Laboratory data

Mo (298 K) | experimental | Young's modulus 344 GPa
Al (pure aluminium) | experimental | Young's modulus 72 GPa
SiC (ceramic, commercial armor ceramic, density 3.10 g/cm3) | experimental | Young's modulus 420 GPa
Ag (293 K) | experimental | Young's modulus 82 GPa
Al2O3 (polycrystal, continuous FP fibre) | experimental | Young's modulus 377 GPa
Au (polycrystal) | experimental | Young's modulus 80 GPa
CdTe (along [011], 300 K) | experimental | Young's modulus 40 GPa
SiC (ceramic, pressureless sintered, 3.00-3.10 g/cm3) | experimental | Young's modulus 358 GPa
TaC (polycrystal, C/Ta 0.994, adjusted to zero porosity, 298 K) | experimental | Young's modulus 538 GPa
Al2O3 (polycrystal, α, 99.9% pure fiber) | experimental | Young's modulus 414 GPa
B6O (ceramic, with <1% boron, extrapolated to zero porosity, 298 K) | experimental | Young's modulus 470 GPa
SiC (ceramic, sintered) | experimental | Young's modulus 470 GPa
Al (wire, high purity, 298 K) | experimental | Young's modulus 70 GPa
ThO2 (ceramic, 3.73% porosity) | experimental | Young's modulus 229 GPa
Cr2AlC | experimental | Young's modulus 288 GPa
TiSi2 | experimental | Young's modulus 250 GPa
ZnS | experimental | Young's modulus 66 GPa
Mo (Im-3m, bcc, 298 K) | experimental | Young's modulus 335 GPa
Au (293 K) | experimental | Young's modulus 76 GPa
Mo (modulus in tension) | experimental | Young's modulus 324 GPa
Al2O3 (ceramic, Al23 grade) | experimental | Young's modulus 350 GPa
SiC (CVD material, indicative value, 298 K) | experimental | Young's modulus 465 GPa
Fe0.9977W0.0023 (minor C, Si, Mn, 0.27% Ni impurities, 298 K) | experimental | Young's modulus 228 GPa
ZrO2 (ceramic) | experimental | Young's modulus 209 GPa